Measured properties

## Ge (n-Ge/p-GaAs heterojunction, with GaAs, Ge's edge is higher, 77 K)
Experimental results
size of the valence band offset: 0.6 eV

## (In0.25Ga0.75)2O3 (film, as-deposited ALD Al2O3 on oxide film, before annealing, with Al2O3, (In0.25Ga0.75)2O3's edge is higher, 298 K)
Experimental results
size of the valence band offset: 0.88 eV